YbFe4P12 is metallic, so its bandgap is 0 eV.

What is the bandgap of Yb? It has none, as it is a metal.